Measurements on Rh (polycrystal, low coverage, for H2, 298 K) yield a heat of adsorption of 117 kJ/mol. By experiment, one obtains for W (dissociative, for CO) a heat of adsorption of 389 kJ/mol. By experiment, one obtains for Pd ((100) face, for CO) a heat of adsorption of 145 kJ/mol. By experiment, one obtains for Fe (chemisorption enthalpy, for H2) a heat of adsorption of 134 kJ/mol. Measurements on SiO2 (quartz column surface in dry He+O2 stream, trace coverage, for PuO2) yield a heat of adsorption of 175 kJ/mol. Measurements on Al2O3 (powder, transition alumina (γ and δ,θ), zero coverage, CO species B on tetrahedral Al sites, IR band near 2215 cm-1, for CO) yield a heat of adsorption of 73 kJ/mol. By experiment, one obtains for MgO (film, (100) face, initial heat, low coverage, for Cu, 300 K) a heat of adsorption of 240 kJ/mol. By experiment, one obtains for Al2O3 (initial heat, low coverage, for H2O, 373 K) a heat of adsorption of 220 kJ/mol. By experiment, one obtains for Pt ((111) face, fcc, Pt-O bond energy per O atom, threefold hollow site, approximate, for O) a heat of adsorption of 370 kJ/mol. By experiment, one obtains for Pd (step sites, (100) vicinal 2.5 deg, <100> steps, zero coverage limit, for Xe) a heat of adsorption of 41.8 kJ/mol. Measurements on ZrO2 (powder, linear CO on Lewis sites, 2183 cm-1 band, for CO) yield a heat of adsorption of 28 kJ/mol. Measurements on Ni ((110) face, for H2) yield a heat of adsorption of 82 kJ/mol.